Values from experiment

composition, source, hole mobility [cm²/(V s)]
"ZnO (film, p-type, Sb-doped by laser annealing, approximate, Hall)", experimental, 1.5
"PbTe (approximate value, 298 K)", experimental, 930
"In2Bi (hexagonal, 77 K)", experimental, 600
"PbS (highest reported, 300 K)", experimental, 700
"Si (light doping, 1e14 cm-3, 298 K)", experimental, 470
"Si (lightly doped, approximate, read from a graph, 298 K)", experimental, 500
Ge (77 K), experimental, 55000
"Si (highest experimental value, Hall, 77 K)", experimental, 8000
"PbS (Fm-3m, halite, 298 K)", experimental, 1000
"CdS (lightly doped, 300 K)", experimental, 18
"CoSb3 (5e+18 carriers per cm³, skutterudite, 298 K)", experimental, 310
"GaN (film, 2e+16 carriers per cm³, p-type, Be-doped, approximate, Hall)", experimental, 25
"GaAs (film, 2.3e+17 carriers per cm³, p-type, residual carbon doping, Hall, 300 K)", experimental, 250
"GaAs (doping 1e18 cm-3, drift, 300 K)", experimental, 160
"Cu2O (film, cubic, p-type, RF sputtered at 600 °C, Hall)", experimental, 256
"GaP (F-43m, 1e+19 carriers per cm³, zincblende, approximate, doping about 1e19 cm-3, 300 K)", experimental, 30
"Si (p-type, limiting value at high impurity concentration)", experimental, 45
"Pb0.78Sn0.22Te (4e+19 carriers per cm³, p-type, 0.4 at.% In, Hall, 77 K)", experimental, 200
"C (Fd-3m, diamond, p-type, buried B-implanted layer (MeV), annealed, compensation 5%)", experimental, 600
"Ar (solid, near triple point)", experimental, 0.023
"MoS2 (p-type, in the basal plane)", experimental, 200
"CdS (undoped, 300 K)", experimental, 10
"ZnO (film, 1.5e+16 carriers per cm³, p-type, N-doped, grown on sapphire, Hall)", experimental, 12
"ZnO (film, 4.2e+14 carriers per cm³, N-doped with NH3, weakly p-type, as-grown MOCVD film, Hall)", experimental, 16.55
"CdS (hexagonal, drift)", experimental, 50
"GaAs0.69Sb0.31 (film, vapour-grown single-crystal epitaxial film, 77 K)", experimental, 30
"Cu2O (film, polycrystalline, pulsed laser deposited at 500 °C, Hall)", experimental, 107
"CdTe (F-43m, zincblende)", experimental, 104
"Ge (1e+14 carriers per cm³, p-type, In-doped, Hall, 290 K)", experimental, 1800
"CoSi (semimetal, two-carrier analysis, 4 K)", experimental, 160
CdSb, experimental, 350
"InP (F-43m, zincblende, lattice mobility)", experimental, 150